Values from experiment

Sn2Fe (I4/mcm, CuAl2 type (C16)) | lab-measured | unit cell a = 6.52 Å, c = 5.31 Å
Ni2PSn (Ni2PSn type, annealed at 700 °C, in Ni-P-Sn multiphase sample) | lab-measured | unit cell b = 3.595 Å
BaPtLa2O5 (P4/mbm) | lab-measured | unit cell a = 6.906 Å, c = 5.938 Å
Fe3DyH4.2 (R-3m, Be3Nb type) | lab-measured | unit cell a = 5.36 Å, c = 26.4 Å
CdIn2Se4 (tetragonal chalcopyrite type, first modification, c = 2323.3 pm) | lab-measured | unit cell a = 5.817 Å
BaI2 (PbCl2 type (C23)) | lab-measured | unit cell a = 8.904 Å, b = 5.298 Å, c = 10.685 Å
I3Br2SbCl6 (triclinic, 143 K) | lab-measured | unit cell a = 7.132 Å, b = 7.22 Å, c = 7.752 Å
LaOCl (P4/nmm, powder, PbFCl type, 488 K) | lab-measured | unit cell a = 4.131 Å, c = 6.896 Å
Ni3Sn2S2 (rhombohedral) | lab-measured | unit cell c = 13.188 Å
CdHg(SCN)4 (tetragonal) | lab-measured | unit cell c = 4.218 Å
K3B3O6(H2O)4 | lab-measured | unit cell a = 7.81 Å, b = 8.8 Å, c = 13.71 Å
K2SrNi(NO2)6 (cubic) | lab-measured | unit cell a = 10.49 Å